Experimental results

- Sn (300 K): heat capacity (lab-measured) 27.11 J/(mol K)
- GdAl2 (298 K): heat capacity (lab-measured) 74.1 J/(mol K)
- CaCO3 (aragonite, 298 K): heat capacity (lab-measured) 81.25 J/(mol K)
- Al2O3 (corundum, mean over 0 to 100 C, 273 to 373 K): heat capacity (lab-measured) 84.5 J/(mol K)
- YBa2Cu3O7 (ceramic, 82% dense; temperature not stated; oxygen content printed only as Ox): heat capacity (lab-measured) 287 J/(mol K)
- Sn (mean over the range, 273 to 373 K): heat capacity (lab-measured) 26.8 J/(mol K)
- Be (300 K): heat capacity (lab-measured) 17.75 J/(mol K)
- MnO (manganosite, 298 K): heat capacity (lab-measured) 44.16 J/(mol K)